According to lab measurements, ZnFe2O4 (Fd-3m, normal spinel, 298 K) has a density of 5.33 g/cm³.

In the laboratory, HfAl (Cmcm, powder, Bf type, X-ray density from cell) shows a density of 9.07 g/cm³.

In the laboratory, SiC (β (cubic)) shows a density of 3.215 g/cm³.

According to lab measurements, NH4Al3(SO4)2(OH)6 (R-3m, ammonioalunite) has a density of 2.58 g/cm³.

In the laboratory, CaMgAsO4F (Cc, tilasite, from unit cell) shows a density of 3.78 g/cm³.

According to lab measurements, PuF4 (298 K) has a density of 6.95 g/cm³.

According to lab measurements, Ca2Al2SiO2(OH)10(H2O)2.25 (R-3m, strätlingite, calculated from X-ray cell) has a density of 1.98 g/cm³.

In the laboratory, NaN3 (hexagonal) shows a density of 1.853 g/cm³.

In the laboratory, CaPdF6 (R-3, LiSbF6 type) shows a density of 3.8 g/cm³.

According to lab measurements, Al2O3 (sapphire, monocrystal fibre) has a density of 3.96 g/cm³.

In the laboratory, Sc (hcp, 293 K) shows a density of 2.992 g/cm³.

In the laboratory, Ag4MnSb2S6 (P21/c, samsonite, calculated from X-ray cell) shows a density of 5.56 g/cm³.

According to lab measurements, Sn (white tin (bct)) has a density of 7.2 g/cm³.

According to lab measurements, Cu3(OH)2(CO3)2 (azurite, given as specific gravity) has a density of 3.83 g/cm³.

According to lab measurements, Zr (Im-3m, β, bcc, high-temperature phase, actual measurement temperature unclear) has a density of 6.47 g/cm³.

According to lab measurements, Be3Al2Si6O18 (beryl, natural emerald, Chivor, Colombia) has a density of 2.69 g/cm³.